Experimental results

Q: What formation enthalpy has been measured for La2Te3O9 (298.15 K)?
A: -2814.6 kJ/mol.

Task: give the experimental result for VO (Fm-3m, NaCl type).
Answer: formation enthalpy -431 kJ/mol

Task: give the experimental result for TiH2 (298 K).
Answer: formation enthalpy -144.3 kJ/mol

Task: give the experimental result for VO (298 K).
Answer: formation enthalpy -420 kJ/mol

Task: give the experimental result for GeSb4Te7 (layered tetradymite-like, silver-saturated, extrapolated from 455-505 K, 298 K).
Answer: formation enthalpy -135.32 kJ/mol

Q: What formation enthalpy has been measured for In(OH)3 (cubic)?
A: -916 kJ/mol.

Task: give the experimental result for Mg2Ge.
Answer: formation enthalpy -108.78 kJ/mol

Task: give the experimental result for MoB.
Answer: formation enthalpy -88 kJ/mol

Task: give the experimental result for CePO4 (P21/c, monazite, 298 K).
Answer: formation enthalpy -1978 kJ/mol

Q: What formation enthalpy has been measured for MgSO4(H2O)6 (C2/c, hexahydrite, 298 K)?
A: -3087 kJ/mol.

Q: What formation enthalpy has been measured for CuO (298 K)?
A: -155.85 kJ/mol.

Q: What formation enthalpy has been measured for Cu2O?
A: -169.7 kJ/mol.

Q: What formation enthalpy has been measured for Ni2Si (298 K)?
A: -142.7 kJ/mol.

Task: give the experimental result for UPO5 (powder, 298.15 K).
Answer: formation enthalpy -2064 kJ/mol

Task: give the experimental result for BeCl2 (298 K).
Answer: formation enthalpy -490 kJ/mol

Q: What formation enthalpy has been measured for CaSiO3 (wollastonite-I, 298 K)?
A: -1632 kJ/mol.

Task: give the experimental result for Ag2FeSnS4 (from EMF temperature dependence, 298-411 K, 298 K).
Answer: formation enthalpy -330.18 kJ/mol

Task: give the experimental result for MgO (298 K).
Answer: formation enthalpy -601.23 kJ/mol

Task: give the experimental result for NaAlH4 (298.15 K).
Answer: formation enthalpy -114 kJ/mol

Q: What formation enthalpy has been measured for Mn5Si3 (298 K)?
A: -231 kJ/mol.

Task: give the experimental result for As2O3 (arsenolite, 298 K).
Answer: formation enthalpy -657 kJ/mol

Task: give the experimental result for YbC2 (298 K).
Answer: formation enthalpy -75.3 kJ/mol

Task: give the experimental result for CeAl4 (298 K).
Answer: formation enthalpy -175.73 kJ/mol

Task: give the experimental result for ZrSi (298 K).
Answer: formation enthalpy -154.81 kJ/mol

Task: give the experimental result for SrCl2(H2O)1 (298 K).
Answer: formation enthalpy -1136.8 kJ/mol

Q: What formation enthalpy has been measured for ZnCr2O4 (298 K)?
A: -1548.1 kJ/mol.

Q: What formation enthalpy has been measured for BeO (hexagonal, 298 K)?
A: -598.7 kJ/mol.

Q: What formation enthalpy has been measured for Cr2O3?
A: -1124 kJ/mol.

Q: What formation enthalpy has been measured for SiO2 (amorphous, glass)?
A: -903.49 kJ/mol.

Q: What formation enthalpy has been measured for MgO (finely crystalline, 298 K)?
A: -597.98 kJ/mol.

Q: What formation enthalpy has been measured for Sm2O3 (298 K)?
A: -1824 kJ/mol.

Task: give the experimental result for Cd3(SO4)3(H2O)8 (C2/c, 298 K).
Answer: formation enthalpy -5167 kJ/mol